Experimental results

compound	Pockels coefficient (measured) [pm/V]
InP (at 1500 nm, r41, clamped)	1.68
AgGaSe2 (at 1150 nm, r41, unclamped)	4.5
CdS (at 589 nm, hexagonal (6mm), effective coefficient rc, unclamped)	4
LiNbO3 (at 633 nm, r13, clamped, at 50-86 MHz)	8.6
GaAs (F-43m, at 10600 nm, zinc blende, r41, 298 K)	1.6
RbH2PO4 (at 633 nm, r63)	-12.5
BaTiO3 (at 546 nm, tetragonal, effective rc = r33 - r13(no/ne)^3, unclamped)	108
LiNbO3 (at 633 nm, 3m, effective rc, clamped)	21
GaAs (at 1500 nm, r41, clamped, 298 K)	-1.53
LiTaO3 (r13, clamped, 298 K)	7
ZnS (at 400 nm, zincblende, r41, unclamped)	1.2
KH2PO4 (at 633 nm, r63, low frequency (audio or lower))	11
CdTe (largest reported component)	6.8
BaTiO3 (effective rc)	55
NH4H2PO4 (at 556 nm, r63, unclamped, 298 K)	8.47
KNbO3 (orthorhombic, r33, unclamped)	63.4
RbTiOPO4 (orthorhombic, r51, unclamped)	-7.6
Ba2NaNb5O15 (at 633 nm, orthorhombic, r42, at 100 MHz)	79
Sr0.75Ba0.25Nb2O6 (r33)	1400
CdTe (at 27950 nm, cubic (-43m), r41)	5.04
CdSe (at 3390 nm, r33, unclamped)	4.3
LiNbO3 (at 633 nm, r22 (r222), clamped, congruent undoped, 298 K)	3.9
K3Li2Nb5O15 (at 633 nm, tetragonal, r51, unclamped)	80
BaTiO3 (tetragonal, r42, clamped, 546-633 nm)	820